Experimental results

According to lab measurements, Cr (99.998%, recrystallised, 100 K) has a thermal conductivity of 150 W/(m K).
In the laboratory, Pb0.5In0.5 (approximate, composition converted from wt%, 273 K) shows a thermal conductivity of 20 W/(m K).
According to lab measurements, Cd (approximate value, 294 K) has a thermal conductivity of 94 W/(m K).
In the laboratory, CaO (ceramic, 5-10% porosity, 1273 K) shows a thermal conductivity of 7 W/(m K).